InSb (extrapolated to zero carrier density, photoluminescence, 2 K) by measurement -> band gap 0.24 eV
Tm2O3 (cubic) by measurement -> band gap 5.4 eV
Ge2Sb2Te5 (film, (111) face, metastable cubic, approximate, p-type, at surface, scanning tunnelling spectroscopy, 298 K) by measurement -> band gap 0.4 eV
Si (approximate value) by measurement -> band gap 1.1 eV
GaN (P63mc, wurtzite, 300 K) by measurement -> band gap 3.43 eV
SiC (α, indirect, 300 K) by measurement -> band gap 3.0 eV
CuCl (approximate) by measurement -> band gap 3.3 eV
In0.85Ga0.15As0.17P0.83 (polycrystal, 1e+17 carriers per cm³, direct, n-type Te-doped, cathodoluminescence, 300 K) by measurement -> band gap 1.24 eV
TlInTe2 (indirect) by measurement -> band gap 0.86 eV
Al2Se3 (hexagonal) by measurement -> band gap 3.1 eV
SiC (R3m, 21R) by measurement -> band gap 2.85 eV
In0.05Ga0.95As0.46P0.54 (indirect, from Te donor-bound exciton line plus 30 meV, photoluminescence, 2 K) by measurement -> band gap 2.12 eV